Reported measurements

compound & method & reflectance [%] \\
\hline
Hf (at 124 nm, in the basal plane) & experiment & 23 \\
HgS (at 600 nm, cinnabar, mean over grains, unpolarised light, polished ore section) & experiment & 24.8 \\
FeTa2O6 (at 370 nm, tapiolite, mean over grains, unpolarised, in air, natural mineral) & experiment & 17 \\
Rh0.57Pt0.43 (Fm-3m, at 546 nm, natural grain, polished section) & experiment & 72.6 \\
CuCo2S4 (Fd-3m, at 540 nm, carrollite) & experiment & 41.8 \\
Al (at 1000 nm, polished, fresh surface) & experiment & 94 \\
Au (at 187.8 nm, electropolished) & experiment & 17.7 \\
Pb9As13S28 (P21, at 700 nm, liveingite, R2, maximum for polarised light) & experiment & 33.4 \\